Experimental results

Researchers measured SiO2 (keatite) and found that its density is 2.5 g/cm³.

Researchers measured CaMgB6O11(H2O)11 (inderborite) and found that its density is 2 g/cm³.

Researchers measured HgS (hexagonal) and found that its density is 8.1 g/cm³.

When NaNbO3 (P2221, lueshite, orthorhombic perovskite, natural mineral) is measured, the density is 4.4 g/cm³.

Researchers measured Al2(SO4)3(H2O)18 (290 K) and found that its density is 1.7 g/cm³.

When ErFe11Ti (I4/mmm, ThMn12 type, theoretical density from lattice constants) is measured, the density is 8 g/cm³.

When Eu2Si2O7 (powder, type E (orthorhombic), 293 K) is measured, the density is 5.2 g/cm³.

When Mg3(PO4)2(H2O)22 (monoclinic, 288 K) is measured, the density is 1.6 g/cm³.

Researchers measured Ce (Fm-3m, α, fcc, phase not stable at 20 C, measurement temperature unclear) and found that its density is 8.2 g/cm³.

Researchers measured NpO2F2 (R-3m, calculated from X-ray cell) and found that its density is 6.4 g/cm³.

When BaMn10O20(H2O)3 (psilomelane) is measured, the density is 4.7 g/cm³.

Researchers measured HfC (calculated from lattice parameter) and found that its density is 13 g/cm³.

When MnB2 (hexagonal, theoretical density from lattice) is measured, the density is 5.3 g/cm³.

Researchers measured CaCO3 (calcite, 298 K) and found that its density is 2.7 g/cm³.

Researchers measured LiB3O5 and found that its density is 2.5 g/cm³.

When MgCl2 (298 K) is measured, the density is 2.3 g/cm³.